Experiments find that PdCl2 (at 589 nm, PdCl2 type, middle principal value) has a refractive index of 2.17.
Experiments find that GaP (at 632.8 nm) has a refractive index of 3.315.
Experiment gives CaCO3 (at 550 nm, aerosol material) a refractive index of 1.59.
Experiments find that CdGeAs2 (at 10600 nm, in the basal plane, 293 K) has a refractive index of 3.5.
Experiments find that Mg5(CO3)4(OH)2(H2O)5 (at 589 nm, dypingite, least principal value) has a refractive index of 1.508.
Experiments find that C (Fd-3m, at 535 nm, diamond) has a refractive index of 2.4255.
Experiment gives Cu(UO2)2(PO4)2(H2O)8 (at 589 nm, metatorbernite I, along c) a refractive index of 1.625.
Experiments find that As2S3 (amorphous, at 1000 nm) has a refractive index of 2.4777.